Values from experiment

GaAs (typical value) by measurement -> thermal conductivity 46 W/(m K)
Al (100 K) by measurement -> thermal conductivity 302 W/(m K)